Measured properties

| formula | reflectance [%], measured |
|---|---|
| BaTiO3 (at 23200 nm, reststrahlen peak maximum, 298 K) | 94 |
| Rh (at 2000 nm) | 91 |
| Rh (film, at 1500 nm, fresh vacuum-evaporated surface) | 88 |
| Sb2S3 (stibnite, green light, along c) | 44 |
| Fe2O3 (at 400 nm, haematite) | 32 |
| Cr (film, at 10000 nm) | 94 |
| CuAs2 (P21/c, at 640 nm, paxite, R2, polished section) | 49 |
| Ag (film, at 9000 nm) | 99 |
| Cu9Ag5HgS8 (at 440 nm, balkanite, R1, polished section) | 35 |
| CuFeSe2 (at 650 nm, eskebornite, in the basal plane) | 38 |
| PdBi (at 640 nm, sobolevskite, R1, lower reflectance of anisotropic grain) | 59 |
| Ag3AuTe2 (at 480 nm, petzite) | 42 |